Laboratory data

## Hg (rhombohedral, for Hg-Hg, 227 K)
Measured results
bond length: 3.005 Å

## Ga0.49In0.51P (film, ordered, grown at 700 C, for Ga-P)
Measured results
bond length: 2.378 Å

## DyOCl (P4/nmm, PbFCl type, for Dy-O)
Measured results
bond length: 2.256 Å

## WF6 (intramolecular bond in molecular crystal, for W-F)
Measured results
bond length: 1.826 Å

## Yb3Fe5O12 (Ia-3d, garnet, tetrahedral site, for Fe-O)
Measured results
bond length: 1.861 Å

## Al2Si2O5(OH)4 (kaolinite, average, octahedral Al, for Al-O)
Measured results
bond length: 1.93 Å

## Mn8O10Cl3 (I4/mmm, tetragonal, Mn(3) site, MnO6 octahedron, mean, for Mn-O, 298 K)
Measured results
bond length: 2.02 Å

## K4Ru2OCl10 (tetragonal, for Ru-O)
Measured results
bond length: 1.8 Å

## BaTi0.96Zr0.04O3 (for Ba-O)
Measured results
bond length: 2.841 Å

## Mn2SiO4 (Pnma, olivine type, T-O(1) bond, shortest in tetrahedron, for Si-O)
Measured results
bond length: 1.619 Å

## XeF6 (cubic, axial F of XeF5+, in tetramers, for Xe-F)
Measured results
bond length: 1.84 Å

## CuBr (P63mc, wurtzite, average over the four bonds, for Cu-Br)
Measured results
bond length: 2.49 Å

## FeB (Pnma, FeB type, for Fe-Fe)
Measured results
bond length: 2.72 Å

## La2Zr2O7 (Fd-3m, pyrochlore, for La-O)
Measured results
bond length: 2.33 Å

## Gd3Ga5O12 (Ia-3d, garnet, shorter of the two dodecahedral-site bond lengths, for Gd-O)
Measured results
bond length: 2.354 Å

## Cs2SnCl6 (for Sn-Cl)
Measured results
bond length: 2.43 Å